composition & method & density [g/cm³] \\
\hline
LiH & experiment & 0.8 \\
ZrN (cubic, theoretical (X-ray) density) & experiment & 7.35 \\
YAlO3 (perovskite, from unit-cell volume) & experiment & 5.35 \\
Nb4AlC3 (ceramic) & experiment & 6.97 \\